Values from experiment

compound	linear thermal expansion coefficient (measured) [10⁻⁶/K]
YLiF4 (I41/a, scheelite, along a, 300 K)	13.3
TiB2 (hexagonal, whisker)	8.6
Cu (99.9- purity, 293 K)	16.2
Ce0.85Fe3.5Co0.5Sb12 (skutterudite, p-type)	14.5
LiAlSiO4 (β-eucryptite, heat treated, along c)	-15.5
Ir0.897Re0.103 (polycrystal, 10 wt% Re, 2083 K)	8.12
SiO2 (amorphous, quartz substrate, evidently fused quartz)	0.5
Pt (Fm-3m, fcc, 273 to 773 K)	9.54